Measured properties

## Zn0.84In0.24Cr1.78Se4 (Fd-3m, spinel, octahedral site, mixed Cr/In, for Cr-Se)
Experimental results
bond length: 2.5322 Å

## Al2O3 (R-3c, corundum, shorter of two Al-O distances, for Al-O)
Experimental results
bond length: 1.855 Å

## Pb2Ru2O6.5 (F-43m, powder, pyrochlore, Ru-O2, ordered vacancy model, for Ru-O)
Experimental results
bond length: 1.969 Å

## Gd9.33(SiO4)6O2 (apatite, mean over sevenfold-coordinated 6h Gd site, for Gd-O)
Experimental results
bond length: 2.4 Å

## NiSO4 (Cmcm, NiSO4 type, mean of six in MeO6 octahedron, for Ni-O)
Experimental results
bond length: 2.04 Å

## CuCl2(H2O)2 (two short Cu-Cl bonds of distorted octahedron, for Cu-Cl)
Experimental results
bond length: 2.31 Å

## YBa2Cu3O6.99 (polycrystal, in-plane Cu(2)-O(2) distance, for Cu-O)
Experimental results
bond length: 1.929 Å

## Ca2RuO4 (short in-plane Ru-O(1) bond, for Ru-O)
Experimental results
bond length: 2.0042 Å